Task: give the experimental result for MgSeO4(H2O)6.
Answer: monoclinic angle β 98.1 °

Q: What monoclinic angle β has been measured for Co(NH3)4(H2P3O10)(H2O) (α,γ-bidentate isomer)?
A: 92.91 °.

Task: give the experimental result for KCu2(CN)3(H2O).
Answer: monoclinic angle β 97.4 °

Task: give the experimental result for K2S2O7 (monoclinic).
Answer: monoclinic angle β 93.12 °

Task: give the experimental result for CoZn13 (CoZn13 type).
Answer: monoclinic angle β 126.8 °

Task: give the experimental result for GeS2 (GeS2(h), monoclinic).
Answer: monoclinic angle β 90.88 °

Task: give the experimental result for ZnWO4 (MgWO4 type).
Answer: monoclinic angle β 89.5 °

Q: What monoclinic angle β has been measured for AlSO4(OH)(H2O)5 (jurbanite)?
A: 102.2 °.

Q: What monoclinic angle β has been measured for Na3AlF6 (cryolite (P2_1/n), 298 K)?
A: 90.18 °.

Task: give the experimental result for VO2 (M2).
Answer: monoclinic angle β 91.3 °

Task: give the experimental result for Na6Ge2S7.
Answer: monoclinic angle β 109.49 °

Q: What monoclinic angle β has been measured for Sr14Si61Al13O7N99 (s ≈ 7, Eu2+-doped)?
A: 90.121 °.

Task: give the experimental result for Li3V2(PO4)3 (monoclinic).
Answer: monoclinic angle β 90.59 °

Q: What monoclinic angle β has been measured for Pb3(SeO3)2Cl2 (monoclinic)?
A: 94.301 °.

Task: give the experimental result for LiCa(NH2)3(BH3)2 (monoclinic).
Answer: monoclinic angle β 120.98 °

Task: give the experimental result for Ca8Al4(Al4Si5)O12(OH)36(H2O)10 (vertumnite).
Answer: monoclinic angle β 119.72 °